Task: give the experimental result for UCoNiSi2 (I4/mmm, ThCr2Si2 type).
Answer: magnetic order antiferromagnetic